Q: What activation energy of diffusion has been measured for Se (for In, 490 K)?
A: 30.9 kJ/mol.

Q: What activation energy of diffusion has been measured for Fe0.688Ti0.312 (for Fe, 1123 to 1373 K)?
A: 278.4 kJ/mol.

Task: give the experimental result for BeO (for Be).
Answer: activation energy of diffusion 151.14 kJ/mol

Q: What activation energy of diffusion has been measured for TiAl (P4/mmm, L1_0, for Cr)?
A: 332 kJ/mol.